| formula | melting point [°C], measured |
|---|---|
| NaBF4 | 406 |
| MgF2 | 1253 |
| SrTiO3 | 2050 |
| SiO2 (α-cristobalite) | 1710 |
| Al2O3 (R-3c, sapphire, approximate) | 2030 |
| S (S20 rings) | 124 |
| CoSe2 (trogtalite, incongruent, approximate) | 960 |
| Br2Sb3F16 | 69 |
| K2NbCl6 | 782 |
| Ti2O3 | 1889 |
| Al2O3 (α (corundum)) | 2018 |
| RbClO3 | 342 |
| SiH2F2 | -122 |
| BaO (approximate) | 2020 |
| Al2TiO5 (ceramic, approximate, technical ceramic) | 1860 |
| BeO (whisker) | 2560 |
| Rb3Ti2Cl9 | 671 |
| NaHg2 | 346 |
| TlBiSe2 | 720 |
| XeF2 (solid) | 129 |
| Cd | 322 |
| Co (approximate, rounded value) | 1500 |
| K3UF7 (congruent) | 957 |
| ZnGeP2 (chalcopyrite) | 1027 |